Reported measurements

Q: What magnetic order has been measured for CeVO3 (perovskite, canted)?
A: antiferromagnetic.

Task: give the experimental result for NdCu4Ag (F-43m, polycrystal, AuBe5 type).
Answer: magnetic order antiferromagnetic